Bi0.5Sb1.5Te3 (p-type thermoelectric leg, 298 K) was studied experimentally, and its thermal conductivity equals 1.73 W/(m K).